In the laboratory, Zn (ordinary temperatures) shows a heat capacity of 25.6 J/(mol K).